{"formula": "Gd2NiIrO6 (monoclinic double perovskite)", "source": "experimental", "unit cell": "a = 5.326 Å, b = 5.719 Å, c = 7.651 Å"}
{"formula": "Ca10(PO4)6(OH)2 (P63/m, hydroxyapatite)", "source": "experimental", "unit cell": "a = 9.422 Å, c = 6.88 Å"}
{"formula": "HfI3 (β-TiCl3 type)", "source": "experimental", "unit cell": "a = 7.27 Å, c = 6.58 Å"}
{"formula": "Ga3Ho5 (P63/mcm, Mn5Si3 type)", "source": "experimental", "unit cell": "a = 8.571 Å, c = 6.331 Å"}
{"formula": "ZnO (P63mc, film, wurtzite, doped, 2% Ga/Zn in spray solution)", "source": "experimental", "unit cell": "a = 3.248 Å, c = 5.207 Å"}
{"formula": "CaLa2S4", "source": "experimental", "unit cell": "a = 8.687 Å"}
{"formula": "Na3Li3Cr2F12 (Ia-3d, powder, garnet)", "source": "experimental", "unit cell": "a = 12.328 Å"}
{"formula": "ZnS (15R, hexagonal axes)", "source": "experimental", "unit cell": "a = 3.822 Å, c = 46.79 Å"}
{"formula": "V3Co (Pm-3n, A15)", "source": "experimental", "unit cell": "a = 4.68 Å"}
{"formula": "Tl7Th6F31 (rhombohedral, 7NaF.6ZrF4 type)", "source": "experimental", "unit cell": "a = 15.6 Å, c = 10.84 Å"}
{"formula": "Co (Fm-3m, β, fcc, 740 K)", "source": "experimental", "unit cell": "a = 3.56 Å"}
{"formula": "Ba0.73Pr0.27F2.27 (Fm-3m, fluorite-type, 573 K)", "source": "experimental", "unit cell": "a = 6.118 Å"}
{"formula": "Ag2.01Tl1.37Pb9.25As19.09Sb0.83S40 (rathite)", "source": "experimental", "unit cell": "a = 8.496 Å, b = 7.969 Å, c = 25.122 Å"}
{"formula": "SrPd2P2 (I4/mmm, powder, ThCr2Si2 type)", "source": "experimental", "unit cell": "c = 9.719 Å"}
{"formula": "CuYSe2 (P-3, trigonal)", "source": "experimental", "unit cell": "a = 4.068 Å, c = 6.454 Å"}
{"formula": "YbNi6.5B3 (cubic, 298 K)", "source": "experimental", "unit cell": "a = 7.726 Å"}
{"formula": "Ca10(SiO4)3(SO4)3F2 (fluorellestadite)", "source": "experimental", "unit cell": "a = 9.442 Å, c = 6.94 Å"}
{"formula": "ZnMn2O4 (I41/amd, hausmannite type, tetragonal, body-centred tetragonal cell)", "source": "experimental", "unit cell": "a = 5.722 Å, c = 9.236 Å"}
{"formula": "Np (P4212, β, tetragonal, 586 K)", "source": "experimental", "unit cell": "a = 4.897 Å, c = 3.388 Å"}
{"formula": "NbO2 (I41/a, low-temperature tetragonal, 298 K)", "source": "experimental", "unit cell": "a = 13.7 Å, c = 5.987 Å"}
{"formula": "Li3GaF6 (β (β-Li3VF6 type))", "source": "experimental", "unit cell": "a = 14.37 Å, b = 8.57 Å, c = 9.98 Å"}
{"formula": "VB2 (P6/mmm, AlB2 type)", "source": "experimental", "unit cell": "a = 2.998 Å, c = 3.057 Å"}
{"formula": "Xe (fcc)", "source": "experimental", "unit cell": "a = 6.2 Å"}
{"formula": "Cu3Au (Pm-3m, L1_2, 298 K)", "source": "experimental", "unit cell": "a = 3.748 Å"}